Values from experiment

[measured] Sr3Bi2(SeO3)6(H2O): unit cell = a = 7.005 Å, b = 17.509 Å, c = 7.305 Å
[measured] SiO2 (low quartz, synthetic, containing Li and Al in solid solution, 298 K): unit cell = a = 4.914 Å, c = 5.406 Å
[measured] AlSbVO6 (tetragonal): unit cell = a = 4.495 Å, c = 2.95 Å
[measured] Na2RbC60 (polycrystal): unit cell = a = 14.028 Å
[measured] Cu3Ti (β): unit cell = a = 5.16 Å, b = 4.35 Å, c = 4.53 Å
[measured] Fe0.75Pt0.25: unit cell = a = 3.73 Å
[measured] Pu (δ, 593 K): unit cell = a = 4.637 Å
[measured] Cr2GeC (P63/mmc, Cr2AlC type): unit cell = a = 2.961 Å, c = 12.122 Å
[measured] BaTiO3 (perovskite): unit cell = a = 3.992 Å
[measured] LaBa2Cu3O7 (powder, tetragonal, oxygen content not determined, O7 nominal, 298 K): unit cell = a = 3.92 Å, c = 11.76 Å
[measured] Y0.9Gd0.1Ba1.9Sr0.1Cu3O6.84 (ceramic, orthorhombic, YBa2Cu3O7-δ type): unit cell = a = 3.841 Å, b = 3.875 Å, c = 11.7 Å
[measured] CaBi2Ta2O9 (Aurivillius m=2, 298 K): unit cell = a = 5.463 Å, b = 5.429 Å, c = 24.945 Å
[measured] CaAl2Si2O8(H2O)4 (gismondine, orthorhombic cell): unit cell = a = 13.71 Å, b = 14.31 Å, c = 10.62 Å
[measured] RbCdF3 (Pm-3m, cubic perovskite): unit cell = a = 4.398 Å
[measured] LiTaO3: unit cell = a = 5.143 Å, c = 13.756 Å
[measured] Gd3Sc2Ga3O12 (cubic garnet): unit cell = a = 12.57 Å
[measured] TbMnB4 (298 K): unit cell = a = 5.928 Å, b = 11.46 Å, c = 3.448 Å
[measured] NdSeF (P4/nmm, PbFCl type): unit cell = c = 7.05 Å
[measured] VMg2O4 (Fd-3m, inverse spinel): unit cell = a = 8.39 Å
[measured] MgAl2O4 (Fd-3m, spinel, heat-treated at 700 C, inversion 0.21): unit cell = a = 8.083 Å
[measured] CrNbO4 (P42/mnm, rutile type): unit cell = a = 4.644 Å, c = 3.011 Å
[measured] Ni0.674Zn0.326 (Fm-3m, fcc (A1) solid solution): unit cell = a = 3.603 Å
[measured] Tl2Ba2Ca2Cu3O10 (Tl-2223, self-flux grown, nominal oxygen content): unit cell = a = 3.85 Å
[measured] Sm (R-3m, α, rhombohedral, hexagonal cell, 297 K): unit cell = a = 3.629 Å, c = 26.207 Å